Reported measurements

formula	Debye temperature (measured) [°C]
AlN (P63mc, wurtzite)	680